When TmCo4B4 (P42/nmc, 298 K) is measured, the unit cell is a = 5.009 Å, c = 6.98 Å.
Researchers measured HfRhSb (F-43m, MgAgAs type) and found that its unit cell is a = 6.236 Å.
Researchers measured WCl6 (P-3m1, β) and found that its unit cell is a = 10.493 Å, c = 5.725 Å.
Researchers measured Cu3BiS3 (film, orthorhombic) and found that its unit cell is a = 7.723 Å, b = 10.395 Å, c = 6.716 Å.
Researchers measured Cu4Bi4S9 (Pnam setting) and found that its unit cell is a = 31.68 Å, b = 11.66 Å, c = 3.97 Å.
When YMnO3 (P63cm, hexagonal) is measured, the unit cell is a = 6.148 Å, c = 11.44 Å.
When Ca2Hf7O16 (R-3, powder) is measured, the unit cell is a = 6.329 Å, c = 26.396 Å.
Researchers measured Xe (Fm-3m, fcc, 4 K) and found that its unit cell is a = 6.13 Å.
Researchers measured HgLu4S7 (tetragonal) and found that its unit cell is a = 11.03 Å, c = 8.33 Å.
When Ca10(PO4)6(OH)2 (P63/m, powder, hydroxyapatite, calcined at 1300 C) is measured, the unit cell is a = 9.425 Å, c = 6.887 Å.
Researchers measured La0.3Sr0.7Ti0.7Co0.3O3 (Pm-3m, powder, cubic perovskite, 298 K) and found that its unit cell is a = 3.878 Å.
Researchers measured Li (Fm-3m, fcc, cold worked, 78 K) and found that its unit cell is a = 4.4 Å.
Researchers measured GdIn3 (powder, 297 K) and found that its unit cell is a = 4.606 Å.
Researchers measured SiC (P63mc, 4H) and found that its unit cell is c = 10 Å.
Researchers measured (Sn0.94Bi0.06Se)1.127VSe2 (film, misfit layer, VSe2 sublattice) and found that its unit cell is a = 3.434 Å.
Researchers measured Nb0.9Zr0.1 (β, arc-melted, quenched from above 1600 C) and found that its unit cell is a = 3.33 Å.
Researchers measured Cu2ZnSnS4 (I-4, kesterite) and found that its unit cell is a = 5.424 Å, c = 10.861 Å.
When SnTe is measured, the unit cell is a = 6.328 Å.
Researchers measured Ce (Fm-3m, α fcc (source's label), 298 K) and found that its unit cell is a = 5.143 Å.
Researchers measured LiTiSe2 and found that its unit cell is a = 3.644 Å, c = 6.48 Å.
When TaAs (I41md, NbAs type) is measured, the unit cell is a = 3.437 Å, c = 11.656 Å.
When (NH4)2Ca2(SO4)3 (P213, langbeinite) is measured, the unit cell is a = 10.536 Å.
Researchers measured Pb(Mn0.0333Nb0.0667Zr0.468Ti0.432)O3 (film, perovskite, tetragonal cell assumed, near morphotropic boundary, on SrRuO3/Pt/Ti/SiO2/Si) and found that its unit cell is a = 4.071 Å, c = 4.048 Å.
Researchers measured Th0.365Pu0.635O2 (298 K) and found that its unit cell is a = 5.469 Å.
Researchers measured MgSO4(H2O) (kieserite) and found that its unit cell is a = 7.511 Å, b = 7.611 Å, c = 6.921 Å.
Researchers measured LiAlSi2O6 (spodumene) and found that its unit cell is a = 9.45 Å, b = 8.39 Å, c = 5.21 Å.
Researchers measured Er3Fe5O12 and found that its unit cell is a = 12.347 Å.
Researchers measured HoFe6Sn6 (P6/mmm, YCo6Ge6 type) and found that its unit cell is a = 5.398 Å, c = 4.459 Å.
When Y9.333(SiO4)6O2 (P63/m) is measured, the unit cell is a = 9.4 Å, c = 6.7 Å.
Researchers measured In3AsSe3 (cubic) and found that its unit cell is a = 5.794 Å.
When Ba2.67La0.33Sn0.67Sb2.33Se8 (orthorhombic) is measured, the unit cell is a = 12.63 Å, b = 4.626 Å, c = 29.628 Å.
Researchers measured Cu15Hg11 (R3m, rhombohedrally distorted gamma brass) and found that its unit cell is a = 13.351 Å, c = 16.175 Å.